Measured properties

[experimental] As2S3 (orpiment): melting point = 328 °C
[experimental] Ca3TaGa3Si2O14 (catangasite): melting point = 1350 °C
[experimental] RhSi: melting point = 1452 °C
[experimental] NOF (solid): melting point = -134 °C